Experimental results

## LuGaMgO4 (R-3m, (1,1)-type)
Lab-measured results
unit cell: a = 3.42 Å